Researchers measured BaSO4 (at 589 nm, baryte) and found that its birefringence is 0.012. When LiAlSi2O6 (at 589 nm, spodumene (hiddenite)) is measured, the birefringence is 0.015.